Measured properties

composition	unit cell (measured)
Ba10(PO4)6F2 (apatite)	a = 10.153 Å, c = 7.733 Å
ZrB (Fm-3m, NaCl type)	a = 4.68 Å
CaTiO3 (perovskite, cubic or pseudocubic perovskite cell)	a = 3.84 Å
Pu (I4/mmm, delta-prime, extrapolated from higher temperatures, 723 K)	a = 3.326 Å, c = 4.463 Å